Measured properties

Measurements on FeS2 (Pa-3, at 546 nm, pyrite) yield a reflectance of 53.6 %. Measurements on Cu2SnS3 (at 640 nm, mohite) yield a reflectance of 26 %. By experiment, one obtains for Cu (film, at 450 nm, electrolytically deposited) a reflectance of 48.8 %. Measurements on Ni (film, at 650 nm, freshly evaporated) yield a reflectance of 66 %. Measurements on Cu (film, at 220 nm, freshly evaporated) yield a reflectance of 40.4 %. Measurements on Os (at 632 nm) yield a reflectance of 42 %. By experiment, one obtains for NiFe2O4 (trevorite, visible light) a reflectance of 21 %. Measurements on Nb (at 527.6 nm) yield a reflectance of 50.6 %.